Laboratory data

MgO (100 K) | measured | volume thermal expansion coefficient 6.3 10⁻⁶/K
Fe (Im-3m, α, 293 K) | measured | volume thermal expansion coefficient 34 10⁻⁶/K
Ni (α, 293 K) | measured | volume thermal expansion coefficient 38 10⁻⁶/K
Ca2Al2SiO7 (P-421m, gehlenite (melilite), mean up to 800 C) | measured | volume thermal expansion coefficient 26 10⁻⁶/K
RbF (298 K) | measured | volume thermal expansion coefficient 95 10⁻⁶/K
Y2Fe14B (P42/mnm, above Curie temperature (paramagnetic)) | measured | volume thermal expansion coefficient 38 10⁻⁶/K
S (85 to 290 K) | measured | volume thermal expansion coefficient 115 10⁻⁶/K
Mg2Si2O6 (Pbcn, protoenstatite, mean above 1087 °C) | measured | volume thermal expansion coefficient 93 10⁻⁶/K
NaCl | measured | volume thermal expansion coefficient 120 10⁻⁶/K
Fe3O4 (magnetite) | measured | volume thermal expansion coefficient 27 10⁻⁶/K
Fe3Al2Si3O12 (Ia-3d, almandine, from equation of state, 298 K) | measured | volume thermal expansion coefficient 20 10⁻⁶/K
PbTiO3 (tetragonal perovskite, 298 to 763 K) | measured | volume thermal expansion coefficient -20 10⁻⁶/K
Mg0.75Fe1.10Mn0.15SiO4 (olivine, 296 to 1173 K) | measured | volume thermal expansion coefficient 35 10⁻⁶/K
Ca3Al2Si3O12 (grossular garnet, 292 to 980 K) | measured | volume thermal expansion coefficient 16 10⁻⁶/K
Pb0.8La0.2TiO3 (ceramic, tetragonal perovskite, mean, 298 to 403 K) | measured | volume thermal expansion coefficient -1.1 10⁻⁶/K
Pb (298 K) | measured | volume thermal expansion coefficient 87 10⁻⁶/K
P2O5 (mean over range, 78 to 195 K) | measured | volume thermal expansion coefficient 170 10⁻⁶/K
Al6Si2O13 (mullite, 673 K) | measured | volume thermal expansion coefficient 15 10⁻⁶/K
CaF2 | measured | volume thermal expansion coefficient 54 10⁻⁶/K
NH4H2PO4 (KDP type, mean over the temperature range investigated) | measured | volume thermal expansion coefficient 80 10⁻⁶/K
(NH4)4P2O7 (78 to 291 K) | measured | volume thermal expansion coefficient 60 10⁻⁶/K
TiO2 (P42/mnm, rutile, 298 K) | measured | volume thermal expansion coefficient 24 10⁻⁶/K
MgSiO3 (ilmenite, 500 K) | measured | volume thermal expansion coefficient 24 10⁻⁶/K
K2SO4 (mean over range, 195 to 294 K) | measured | volume thermal expansion coefficient 130 10⁻⁶/K
RuO2 (P42/mnm, rutile, 923 K) | measured | volume thermal expansion coefficient 23 10⁻⁶/K
Ge (293 K) | measured | volume thermal expansion coefficient 18 10⁻⁶/K
Au (fcc, solid near melting point) | measured | volume thermal expansion coefficient 58 10⁻⁶/K
Pb (100 K) | measured | volume thermal expansion coefficient 75 10⁻⁶/K
ZnAl2O4 (Fd-3m, spinel, extrapolated to zero pressure) | measured | volume thermal expansion coefficient 31 10⁻⁶/K
NaAlSi3O8 (high albite, 300 K) | measured | volume thermal expansion coefficient 27 10⁻⁶/K
Fe | measured | volume thermal expansion coefficient 37 10⁻⁶/K
Sn (Fd-3m, α (grey, diamond), 143 to 283 K) | measured | volume thermal expansion coefficient 14 10⁻⁶/K